Values from experiment

| formula | density [g/cm³], lab-measured |
|---|---|
| SiO2 (quartz (rock crystal), trigonal) | 2.6 |
| Mo2GaC (P63/mmc, theoretical density from lattice parameters) | 8.8 |
| TlNO2 (cubic) | 5.7 |
| Al2O3 (whiskers) | 4 |
| SrCO3 (strontianite, 298 K) | 3.7 |
| Be(OH)2 | 1.9 |
| PbSe (clausthalite) | 8.2 |
| CoI2 (hexagonal, 298 K) | 5.6 |